Measured properties

compound, source, electron mass [m_e]
GaSb (band edge), measured, 0.044
"CdTe (zone-centre band edge, estimated for 0 K, 0 K)", measured, 0.096
"InP (low temperature, average of measurements from 4.2 to 80 K)", measured, 0.081
CdSe (approximate value), measured, 0.11
CdSe (averaged effective mass), measured, 0.13
CdSe (in the basal plane), measured, 0.13
AlAs (low temperature), measured, 0.71
"Cd3P2 (cyclotron mass, B parallel to fourfold axis)", measured, 0.045
Si (single averaged value), measured, 0.26
"InSb (band edge, extrapolated to zero magnetic field, 298 K)", measured, 0.012
"Ge (Fd-3m, diamond, density-of-states, per valley, 298 K)", measured, 0.22
"HgTe (F-43m, zincblende)", measured, 0.031
InAs, measured, 0.021
PbTe (300 K), measured, 0.05
"Pb0.992Ge0.008Te (film, rhombohedral, cyclotron mass, T valley, B parallel c, spin down-down transition, n-type, transverse, 2 K)", measured, 0.021
CdSe, measured, 0.11
"Ge (longitudinal, 20 K)", measured, 1.5
"InGaZnO4 (amorphous, film, degenerate n-type)", measured, 0.34
AgI (weighted average over directions), measured, 0.53
"SiC (4H, conductivity)", measured, 0.36
"AlAs (F-43m, zincblende, X valley, transverse)", measured, 0.22
"InAs0.76Sb0.24 (n-type; reflectivity, Faraday rotation or electrical, 300 K)", measured, 0.016
"Ge (n-type, unirradiated, longitudinal, 4.2 K)", measured, 1.6
"Si (Fd-3m, diamond, 300 K)", measured, 0.33